Researchers measured GdFe3 and found that its Curie temperature is 728 K.
When Ho (ferromagnetic to helical transition, approximate) is measured, the Curie temperature is 19 K.
When Na2Fe2F7 (weberite-derived) is measured, the Curie temperature is 84 K.
When Nd3Co11B4 (P6/mmm) is measured, the Curie temperature is 350 K.
Researchers measured Sr2FeMoO6 (orthorhombic) and found that its Curie temperature is 425 K.
Researchers measured Ce4Pt9Al13 (Pmmn, polycrystal, ferromagnetic or ferrimagnetic, not resolved) and found that its Curie temperature is 0.88 K.
When MnAs (P63/mmc, NiAs type) is measured, the Curie temperature is 307 K.
When Sr2FeMoO6 (approximate; ferromagnetic or possibly ferrimagnetic) is measured, the Curie temperature is 415 K.
When La0.7Nd0.3Fe10.7Co0.8Si1.5 (Fm-3c, NaZn13 type) is measured, the Curie temperature is 280 K.
When Fe14La2B is measured, the Curie temperature is 543 K.
When Ba2FeMoO6 (Fm-3m) is measured, the Curie temperature is 308 K.
Researchers measured SmFe(CN)6(H2O)4 (orthorhombic) and found that its Curie temperature is 3.5 K.
Researchers measured UCoGa (P-62m, ZrNiAl type) and found that its Curie temperature is 47 K.
When YFe11Ti is measured, the Curie temperature is 524 K.
Researchers measured Pr0.6Dy0.4Al2 (in a field of 19 kOe) and found that its Curie temperature is 56 K.
When Gd0.35Dy0.35Nd0.3 is measured, the Curie temperature is 165 K.
Researchers measured Y0.9Gd1.1YbGa0.9Fe4.1O12 (Ia-3d, film, garnet, LPE film, nominal composition) and found that its Curie temperature is 450 K.
When HoZn is measured, the Curie temperature is 75 K.
When La(Fe0.94Co0.06)11.83Al1.17 is measured, the Curie temperature is 273 K.
Researchers measured Cu(NH4)2Br4(H2O)2 (deuterated) and found that its Curie temperature is 1.804 K.
Researchers measured Mn0.3Cr0.7Sb and found that its Curie temperature is 255 K.
When CsNiF3 (not the form ordering near 2.7 K) is measured, the Curie temperature is 111 K.
Researchers measured Mn3(Cr(CN)6)2(H2O)12 and found that its Curie temperature is 63 K.
When La1.2Sr1.8Mn2O7 (I4/mmm, paramagnetic insulator to ferromagnetic metal) is measured, the Curie temperature is 120 K.
Researchers measured Ni41Co9Mn32Ga18 (martensite) and found that its Curie temperature is 257 K.
Researchers measured La0.796K0.196MnO3 (perovskite) and found that its Curie temperature is 344 K.
Researchers measured Tb3Fe27.0Cr2.0 (C2/m, powder) and found that its Curie temperature is 470 K.
Researchers measured ErCo0.66Fe1.34 (Fd-3m, MgCu2 type) and found that its Curie temperature is 670 K.
Researchers measured YFe1.2Mn0.8 and found that its Curie temperature is 260 K.
Researchers measured LaCo4Cu and found that its Curie temperature is 690 K.
When YbTiO3 (ferrimagnetic) is measured, the Curie temperature is 39 K.
When Tm3Fe5O12 (garnet) is measured, the Curie temperature is 550 K.